Values from experiment

Researchers measured Mg2SiO4 (forsterite, for Fe, along c, 1173 to 1473 K) and found that its diffusion prefactor D0 is 0.0041 cm²/s.

When Zr (polycrystal, β, for V, 1143 to 1473 K) is measured, the diffusion prefactor D0 is 0.00759 cm²/s.

When Ni0.67Fe0.33 (for Fe, 1223 to 1473 K) is measured, the diffusion prefactor D0 is 0.03 cm²/s.

Researchers measured Ag2Se (polycrystal, for Ag, 423 to 553 K) and found that its diffusion prefactor D0 is 0.0021 cm²/s.